{"formula": "Pb3Bi2S6 (lillianite)", "source": "measured", "unit cell": "a = 13.522 Å, b = 20.608 Å, c = 4.112 Å"}
{"formula": "P4S5", "source": "measured", "unit cell": "a = 6.41 Å, b = 10.94 Å, c = 6.69 Å"}
{"formula": "BaCa2Al6Si9O30(H2O)2 (armenite, natural crystal)", "source": "measured", "unit cell": "a = 13.874 Å, b = 18.661 Å, c = 10.697 Å"}
{"formula": "Mn (Fm-3m, γ, fcc)", "source": "measured", "unit cell": "a = 3.863 Å"}
{"formula": "BaZnFe6O11 (R-3m, Y-type hexagonal ferrite)", "source": "measured", "unit cell": "a = 5.88 Å, c = 43.6 Å"}
{"formula": "Ba(Yb0.5Nb0.5)O3 (perovskite, (NH4)3FeF6 structure)", "source": "measured", "unit cell": "a = 8.374 Å"}
{"formula": "Sr3Ti2O7 (I4/mmm, Ruddlesden-Popper)", "source": "measured", "unit cell": "a = 3.9 Å, c = 20.4 Å"}
{"formula": "Gd (Im-3m, bcc, phase above 1262 C, structure assignment uncertain)", "source": "measured", "unit cell": "a = 4.06 Å"}
{"formula": "RbInAs2O7 (triclinic)", "source": "measured", "unit cell": "a = 7.845 Å, b = 8.678 Å, c = 10.492 Å"}
{"formula": "B (Pn-3n, cubic, possibly impurity-stabilised phase)", "source": "measured", "unit cell": "a = 23.472 Å"}
{"formula": "RhAs3 (Im-3, skutterudite, 298 K)", "source": "measured", "unit cell": "a = 8.443 Å"}
{"formula": "U0.9995Ru0.0005 (polycrystal, α)", "source": "measured", "unit cell": "a = 2.846 Å, b = 5.86 Å, c = 4.942 Å"}
{"formula": "Si5.288Al0.712O0.712N7.288 (ceramic, β-SiAlON, phase in hot-pressed SiAlON/BAS ceramic, z from source)", "source": "measured", "unit cell": "a = 7.627 Å, c = 2.922 Å"}
{"formula": "LiNi0.5Co0.2Mn0.3O2 (powder, layered, hexagonal, 2.9% Ni in Li layer)", "source": "measured", "unit cell": "a = 2.871 Å, c = 14.239 Å"}
{"formula": "Ni2In (P63/mmc, β, Ni2In type)", "source": "measured", "unit cell": "a = 4.179 Å, c = 5.131 Å"}
{"formula": "BaFe12O19 (ceramic, M-type hexaferrite)", "source": "measured", "unit cell": "a = 5.89 Å, c = 23.21 Å"}